Experiment gives Li0.18La0.61TiO3 (ceramic, orthorhombic perovskite, dc, high-temperature end of curved Arrhenius plot (125-330 K), for Li) an activation energy of ionic conduction of 0.26 eV.
Experiments find that NaF (intrinsic, cation vacancies, for Na) has an activation energy of ionic conduction of 2.25 eV.
Experiments find that LiAlO2 (γ, for Li) has an activation energy of ionic conduction of 0.93 eV.
Experiment gives NaI (intrinsic) an activation energy of ionic conduction of 1.42 eV.
Experiment gives LaF3 (293 to 353 K) an activation energy of ionic conduction of 0.46 eV.
Experiment gives Zr0.87Ca0.13O1.87 (cubic fluorite, extrinsic, high-temperature range, for O, 1623 to 1923 K) an activation energy of ionic conduction of 0.68 eV.
Experiment gives NaF (from fit of sigma, not sigma T, 1123 to 1265 K) an activation energy of ionic conduction of 2.25 eV.
Experiment gives Al(OH)3 (protonic, anomalous region II just before dehydration, H2-saturated Pd electrodes, for H) an activation energy of ionic conduction of 1.6 eV.
Experiments find that CuTeI (for Cu) has an activation energy of ionic conduction of 0.75 eV.
Experiments find that Na2S (Fm-3m, antifluorite, above 520 C, for Na) has an activation energy of ionic conduction of 1.64 eV.
Experiments find that Al2O3 (extrinsic, Y-doped, mobility enthalpy, Al vacancies assumed carriers, for Al) has an activation energy of ionic conduction of 3.45 eV.
Experiments find that RbAg4I5 (fast ion conductor, near room temperature) has an activation energy of ionic conduction of 0.09 eV.
Experiments find that LiAlCl4 (polycrystal, for Li, 298 to 419 K) has an activation energy of ionic conduction of 0.44 eV.
Experiment gives Li0.80Zr1.80Ta0.20(PO4)3 (for Li) an activation energy of ionic conduction of 0.43 eV.
Experiment gives NaCl (intrinsic, high temperature) an activation energy of ionic conduction of 1.982 eV.
Experiments find that LaOAgS (for Ag, 298 to 523 K) has an activation energy of ionic conduction of 0.2 eV.